In the laboratory, GaAs (acceptor level of pair, irradiated and annealed, Zn-doped Te-compensated p-type, for Te_As-V_Ga pair) shows a defect level above the valence band of 0.07 eV.

According to lab measurements, GaP (acceptor, neutral state ionization, for Co) has a defect level above the valence band of 0.41 eV.

In the laboratory, Si (acceptor, same level as measured from conduction band, for Au) shows a defect level above the valence band of 0.62 eV.

In the laboratory, Ge (acceptor, 0/- transition, substitutional, for Ni) shows a defect level above the valence band of 0.23 eV.

According to lab measurements, Si (acceptor, for Ga, 4 K) has a defect level above the valence band of 0.073 eV.

According to lab measurements, Ge (acceptor, ionisation energy, for Ga) has a defect level above the valence band of 0.011 eV.

According to lab measurements, Zn0.81Mn0.19Se (acceptor, Ni2+ to Ni+ optical ionization, for Ni, 5 K) has a defect level above the valence band of 1.8 eV.

In the laboratory, Ge (double acceptor, second level, substitutional, for Zn) shows a defect level above the valence band of 0.09 eV.

According to lab measurements, C (Fd-3m, diamond, acceptor, acceptor density about 5e16 cm-3, for B, 150 to 1250 K) has a defect level above the valence band of 0.37 eV.

In the laboratory, C (diamond, acceptor, 0/- transition, optical (photochromic) energy, for vacancy-N2 complex (VN2)) shows a defect level above the valence band of 3.4 eV.

According to lab measurements, GaP (F-43m, zincblende, acceptor, Ga site, for Cd) has a defect level above the valence band of 0.1 eV.

In the laboratory, Si (interstitial, donor, for Fe) shows a defect level above the valence band of 0.4 eV.

In the laboratory, InP (deep acceptor, Fe3+/Fe2+ (5E ground state), In site, optical onset, for Fe) shows a defect level above the valence band of 0.78 eV.

In the laboratory, Si (acceptor, shallow, for B) shows a defect level above the valence band of 0.045 eV.

According to lab measurements, Si (acceptor, for Zn) has a defect level above the valence band of 0.57 eV.

In the laboratory, GaN (acceptor, approximate, from broad emission band assuming conduction band to acceptor recombination, for Be, 2 K) shows a defect level above the valence band of 1.1 eV.

In the laboratory, GaN (acceptor, Ga site, for Zn) shows a defect level above the valence band of 0.4 eV.

According to lab measurements, Si (labelled D (electron trap), implanted impurity, for Nb) has a defect level above the valence band of 0.4 eV.

In the laboratory, ZnSe (acceptor, Ni2+ to Ni+ optical ionization, for Ni, 5 K) shows a defect level above the valence band of 1.8 eV.

According to lab measurements, GaP (acceptor, for Cu) has a defect level above the valence band of 0.68 eV.

In the laboratory, SiC (R3m, 15R, acceptor, for Ga) shows a defect level above the valence band of 0.28 eV.

According to lab measurements, Ge (electron-irradiated, p-type after irradiation, level depends on charge state, for divacancy) has a defect level above the valence band of 0.08 eV.

In the laboratory, Ge (acceptor ionization energy, for Au) shows a defect level above the valence band of 0.15 eV.

According to lab measurements, Si (singly positive vacancy state, donor, metastable, negative-U, for vacancy) has a defect level above the valence band of 0.05 eV.